KTa0.5Nb0.5O3 is a wide-gap material with a band gap of around 3.6 eV.

NbSe2 is metallic, so its band gap is 0 eV.